Experimental results

According to lab measurements, Hf (P63/mmc, hcp) has a linear thermal expansion coefficient of 5.9 10⁻⁶/K.

In the laboratory, Al2O3 (R-3c, ceramic, α (corundum), 99.5% Al2O3 ceramic, 298 to 1073 K) shows a linear thermal expansion coefficient of 7.6 10⁻⁶/K.

According to lab measurements, Si (1000 K) has a linear thermal expansion coefficient of 4.65 10⁻⁶/K.

According to lab measurements, BN (ceramic, cubic, 298 to 673 K) has a linear thermal expansion coefficient of 3.7 10⁻⁶/K.

In the laboratory, SiO2 (amorphous, SRM739 fused silica, 560 K) shows a linear thermal expansion coefficient of 0.61 10⁻⁶/K.

In the laboratory, Ti (99.0% pure, 293 to 922 K) shows a linear thermal expansion coefficient of 10.1 10⁻⁶/K.

According to lab measurements, Y3Al5O12 (Ia-3d, garnet, doped with 1 at.% Nd, along [110], 273 to 523 K) has a linear thermal expansion coefficient of 7.7 10⁻⁶/K.

In the laboratory, TiO2 (polycrystal, 298 to 1273 K) shows a linear thermal expansion coefficient of 8.8 10⁻⁶/K.

In the laboratory, Al (commercial-purity aluminium, 293 to 373 K) shows a linear thermal expansion coefficient of 23.8 10⁻⁶/K.

In the laboratory, BeO (hexagonal, along c, 300 K) shows a linear thermal expansion coefficient of 5.9 10⁻⁶/K.

In the laboratory, SiO2 (quartz, in the basal plane, 273 to 840 K) shows a linear thermal expansion coefficient of 24 10⁻⁶/K.

According to lab measurements, Zr (Hf content below 0.01%, in the basal plane, 473 K) has a linear thermal expansion coefficient of 6.05 10⁻⁶/K.